## PbSiO3 (monoclinic)
Measured results
melting point: 766 °C

## NbC (fcc)
Measured results
melting point: 3490 °C